Laboratory data

- Tl0.5Pb0.5Sr2CaCu2O7 (zero resistance): superconducting temperature (experimental) 80 K
- PbMo6.35S8: superconducting temperature (experimental) 12.6 K